In the laboratory, AlN shows a piezoelectric coefficient d31 of -2.8 pC/N.
In the laboratory, LiNbO3 (sign convention uncertain) shows a piezoelectric coefficient d31 of -0.86 pC/N.